By experiment, one obtains for CuAgS (stromeyerite, trigonal Cu site, two bonds, for Cu-S) a bond length of 2.25 Å.

By experiment, one obtains for MgSe (for Mg-Se) a bond length of 2.72 Å.

Measurements on Ag2HgI4 (cubic zinc blende, high-temperature form, for Hg-I) yield a bond length of 2.74 Å.

Measurements on NbS3 (short S-S pair, for S-S) yield a bond length of 2.05 Å.

Measurements on KLi2BO3 (Pnma, longest of the three B-O bonds, for B-O) yield a bond length of 1.379 Å.

By experiment, one obtains for AlN (tetrahedrally coordinated structure, for Al-N) a bond length of 1.91 Å.

By experiment, one obtains for Tb (hexagonal, to closest atom out of basal plane, for Tb-Tb) a bond length of 3.55 Å.

Measurements on Pb2Br2CO3 (P4/mbm, phosgenite type, shortest, for Pb-Br) yield a bond length of 3.03 Å.

Measurements on U (for U-U, 298 K) yield a bond length of 2.76 Å.

Measurements on BeBr2 (tetrahedral metal coordination, for Be-Br) yield a bond length of 2.185 Å.

Measurements on Eu2Hf2O7 (Fd-3m, powder, pyrochlore, six long bonds, for Eu-O) yield a bond length of 2.54 Å.

Measurements on CaCd2P2 (P-3m1, CaAl2Si2 type, for Ca-P) yield a bond length of 2.99 Å.

By experiment, one obtains for Mg2SiO4 (Fd-3m, γ, spinel type (ringwoodite), for Si-O) a bond length of 1.655 Å.

Measurements on CoF2 (rutile type, the other two bonds of the octahedron, for Co-F) yield a bond length of 2.015 Å.

Measurements on Tl2Mo9S11 (R-3, shortest Mo-S, for Mo-S) yield a bond length of 2.399 Å.

By experiment, one obtains for Na2SO4 (Cmcm, III, shorter of two S-O bonds, for S-O) a bond length of 1.463 Å.

Measurements on ScSb (Fm-3m, NaCl type, for Sc-Sb) yield a bond length of 2.92 Å.

By experiment, one obtains for Cs6C60 (Im-3, bcc, for C-Cs) a bond length of 3.38 Å.

Measurements on K2OsNCl5 (bond trans to the multiply bonded O or N, for Os-Cl) yield a bond length of 2.605 Å.

By experiment, one obtains for K1.75Pt(CN)4(H2O)1.5 (one of two inequivalent chain spacings, for Pt-Pt) a bond length of 2.97 Å.

By experiment, one obtains for SmPd2Si2 (I4/mmm, polycrystal, ThCr2Si2 type, for Sm-Si) a bond length of 3.24 Å.

Measurements on Na3TlO2 (Pnma, shortest Tl-O distance, for Tl-O) yield a bond length of 2.31 Å.

Measurements on S (orthorhombic, within S8 ring, for S-S) yield a bond length of 2.06 Å.

Measurements on Zn3(BO3)2 (C2/c, monoclinic, Zn(2)-O(4), for Zn-O) yield a bond length of 1.963 Å.